Experimental results

According to lab measurements, TlI (Pm-3m, cubic B2 (CsCl type)) has a unit cell of a = 4.19 Å. In the laboratory, Cu2FeSnSe4 (tetragonal) shows a unit cell of c = 11.283 Å.